The forbidden gap is 2.54 eV for Bi12O15Cl6, 3.34 eV for Pb2TiOF(SeO3)2Cl, 10.5 eV for calcium chloride and 3.9 eV for cesium hexachlorostannate.